Experiments find that CeCo3B2 (P6/mmm, 298 K) has a unit cell of a = 5.06 Å.